{"formula": "C (diamond, type IIa, 300 K)", "source": "lab-measured", "heat capacity [J/(mol K)]": 6.25}
{"formula": "BaCl2(H2O) (298.15 K)", "source": "lab-measured", "heat capacity [J/(mol K)]": 117.9}
{"formula": "Cu (Fm-3m, fcc, mean over 0 to 100 C, 273 to 373 K)", "source": "lab-measured", "heat capacity [J/(mol K)]": 24.1}
{"formula": "Pu (298 K)", "source": "lab-measured", "heat capacity [J/(mol K)]": 31.2}
{"formula": "KBF4 (orthorhombic, 298 K)", "source": "lab-measured", "heat capacity [J/(mol K)]": 112.1}
{"formula": "Sr3U2O9 (powder, 298.15 K)", "source": "lab-measured", "heat capacity [J/(mol K)]": 301.8}
{"formula": "Hf (mean over 0-100 C, 273 to 373 K)", "source": "lab-measured", "heat capacity [J/(mol K)]": 25}
{"formula": "P (280 to 303 K)", "source": "lab-measured", "heat capacity [J/(mol K)]": 24.5}
{"formula": "PuF6 (298 K)", "source": "lab-measured", "heat capacity [J/(mol K)]": 167}
{"formula": "GaBr3 (298 K)", "source": "lab-measured", "heat capacity [J/(mol K)]": 101.65}
{"formula": "CoCl2 (298 K)", "source": "lab-measured", "heat capacity [J/(mol K)]": 78.7}
{"formula": "B (mean over range, 273 to 373 K)", "source": "lab-measured", "heat capacity [J/(mol K)]": 14.1}
{"formula": "Ru (273 to 373 K)", "source": "lab-measured", "heat capacity [J/(mol K)]": 25.8}
{"formula": "BeSO4 (α, tetragonal)", "source": "lab-measured", "heat capacity [J/(mol K)]": 85.8}
{"formula": "AgBr (cubic)", "source": "lab-measured", "heat capacity [J/(mol K)]": 52.38}
{"formula": "MgO (cubic)", "source": "lab-measured", "heat capacity [J/(mol K)]": 35.4}
{"formula": "Si3N4 (ceramic, hot pressed)", "source": "lab-measured", "heat capacity [J/(mol K)]": 101}
{"formula": "SiC (alpha, 298 K)", "source": "lab-measured", "heat capacity [J/(mol K)]": 26.76}
{"formula": "Na (293 K)", "source": "lab-measured", "heat capacity [J/(mol K)]": 29}
{"formula": "Mg (293 to 373 K)", "source": "lab-measured", "heat capacity [J/(mol K)]": 25.34}
{"formula": "Sn (mean value, about room temperature to 100 C)", "source": "lab-measured", "heat capacity [J/(mol K)]": 27.3}
{"formula": "FeS2 (pyrite, 298 K)", "source": "lab-measured", "heat capacity [J/(mol K)]": 62.12}
{"formula": "NbO (300 K)", "source": "lab-measured", "heat capacity [J/(mol K)]": 41.3}
{"formula": "Mn (P4132, β, 293 K)", "source": "lab-measured", "heat capacity [J/(mol K)]": 26.5}